Values from experiment

Experiment gives Au (298 K) a longitudinal speed of sound of 3.281 km/s.
Experiment gives TlGaS2 (along c, 293 K) a longitudinal speed of sound of 2.5 km/s.
Experiment gives MgF2 (along [100]) a longitudinal speed of sound of 6.7 km/s.
Experiments find that KBr0.385I0.615 (Fm-3m, rock salt, Hill average of single-crystal constants, 300 K) has a longitudinal speed of sound of 2.673 km/s.